Q: What density has been measured for SiO2 (amorphous, film, deposited by silane decomposition)?
A: 2.14 g/cm³.

Q: What density has been measured for SiO2 (high cristobalite (α-cristobalite in source's naming), high-temperature form)?
A: 2.215 g/cm³.

Q: What density has been measured for TaH (298 K)?
A: 15.1 g/cm³.

Q: What density has been measured for UO2 (theoretical density)?
A: 10.9 g/cm³.

Q: What density has been measured for Ag4P2O7 (hexagonal)?
A: 5.62 g/cm³.

Q: What density has been measured for Pu2Ni17 (P63/mmc, Th2Ni17 type)?
A: 10.3 g/cm³.

Task: give the experimental result for UO2 (approximate, theoretical density).
Answer: density 11 g/cm³

Task: give the experimental result for Gd2O3 (cubic).
Answer: density 7.407 g/cm³

Task: give the experimental result for Pb9As4S15 (R3m, gratonite, calculated from X-ray cell).
Answer: density 6.23 g/cm³

Task: give the experimental result for Mg(IO3)2(H2O)4 (P21/c).
Answer: density 3.283 g/cm³

Q: What density has been measured for KCl (sylvite)?
A: 2 g/cm³.

Q: What density has been measured for RuP4 (P21/c, r (CdP4 type), 298 K)?
A: 4.86 g/cm³.